Measured properties

When Zn (polycrystal, drawn, commercial purity) is measured, the Young's modulus is 93.703 GPa.
Researchers measured Au (film, electrodeposit from sulfite bath with hardening additive, 298 K) and found that its Young's modulus is 79 GPa.
Researchers measured ZrC (297 K) and found that its Young's modulus is 359 GPa.
When SiC (ceramic, representative value for bearing-grade ceramic) is measured, the Young's modulus is 440 GPa.
Researchers measured TiC and found that its Young's modulus is 411.88 GPa.
Researchers measured Pd (Fm-3m, fcc) and found that its Young's modulus is 117 GPa.
When B4C (293 K) is measured, the Young's modulus is 451 GPa.
Researchers measured Pu (α) and found that its Young's modulus is 94 GPa.